formula, source, unit cell
"Li0.025Ni0.975O1.063 (NaCl-type, 298 K)", measured, a = 4.164 Å
Li2Si2O5 (orthorhombic), measured, "a = 5.8 Å, b = 14.66 Å, c = 4.806 Å"
SmNi3.1Ga1.9 (HoNi2.6Ga2.4 type), measured, "a = 8.75 Å, c = 4.14 Å"
Y2WO6 (monoclinic), measured, "a = 5.505 Å, b = 16 Å, c = 5.056 Å"
"Mn2SiO4 (olivine, Pbnm setting)", measured, "a = 4.902 Å, b = 10.596 Å, c = 6.257 Å"
"DyNi0.37Ga1.63 (P63/mmc, CaIn2 type)", measured, "a = 4.344 Å, c = 7.16 Å"
"Pu (Im-3m, bcc)", measured, a = 3.64 Å
"Li0.494Al0.506 (Fd-3m, B32 (NaTl type))", measured, a = 6.367 Å